Experimental results

Researchers measured BaTiO3 (at 1000 nm) and found that its refractive index is 2.4.
Researchers measured AgGaS2 (tetragonal, in the basal plane, 293 K) and found that its refractive index is 2.454.
Researchers measured BaSnO3 (Pm-3m, at 600 nm, cubic perovskite) and found that its refractive index is 2.09.
Researchers measured AgCl (at 3900 nm, 293 K) and found that its refractive index is 2.
When Bi3O(OH)(AsO4)2 (P-1, at 589 nm, preisingerite, least principal value) is measured, the refractive index is 2.13.
Researchers measured Cs2S2O6 (at 589 nm, along c) and found that its refractive index is 1.5438.
When Ca2SiO3(OH)2 (at 589 nm, hillebrandite, least principal value) is measured, the refractive index is 1.605.
Researchers measured ZnS (film) and found that its refractive index is 2.25.
When Se (at 1152.3 nm, trigonal (point group 32), in the basal plane, 296 K) is measured, the refractive index is 2.737.
When Pb5(AsO3)3Cl (P63/m, at 589 nm, finnemanite, along c) is measured, the refractive index is 2.285.
Researchers measured Ca10(PO4)6(OH)2 (hydroxylapatite, along c) and found that its refractive index is 1.643.
When Ca2Mg0.52Al0.96Si1.52O7 (P-421m, at 589 nm, melilite, optically isotropic composition) is measured, the refractive index is 1.652.
Researchers measured Al2(OH)3AsO4(H2O)3 (at 589 nm, middle principal value) and found that its refractive index is 1.544.
When CaMg(SiO3)2 (C2/c, at 589 nm, diopside, least principal value, 298 K) is measured, the refractive index is 1.664.
Researchers measured GaAs (amorphous, film, at 1000 nm, flash evaporated) and found that its refractive index is 3.8.
Researchers measured SiO2 (amorphous, film, 47.3 nm film in double-layer coating) and found that its refractive index is 1.46.
When Ni (at 124 nm) is measured, the refractive index is 0.95.
When Cd3Al2(SiO4)3 (at 589 nm) is measured, the refractive index is 1.817.
Researchers measured Bi12TiO20 and found that its refractive index is 2.56.
Researchers measured NaAl(SO4)2(H2O)11 (at 589 nm, mendozite, synthetic, least principal value) and found that its refractive index is 1.449.
Researchers measured (NH4)2B10O16(H2O)5 (at 589 nm, larderellite, middle principal value) and found that its refractive index is 1.509.
When Na2Ca2(SiO3)3 (at 589 nm, middle principal value) is measured, the refractive index is 1.596.
Researchers measured SiO2 (amorphous, at 500 nm, fused silica, 298 K) and found that its refractive index is 1.462.
When GaN (film, at 1240 nm, at 1 eV; epitaxial on sapphire) is measured, the refractive index is 2.33.